By experiment, one obtains for FeOOH (goethite (α), weak ferromagnetism of an antiferromagnet) a Curie temperature of 120 °C.

Measurements on Cu0.4Zn0.6Fe2O4 (ceramic) yield a Curie temperature of 90 °C.

By experiment, one obtains for CoFe2O4 (Fd-3m, inverse spinel) a Curie temperature of 496 °C.

By experiment, one obtains for Ni0.63Co0.37 a Curie temperature of 746.4 °C.